Values from experiment

| compound | cohesive energy [eV per atom], experimental |
|---|---|
| InSb (F-43m, zincblende) | 2.8 |
| CuInTe2 | 2.78 |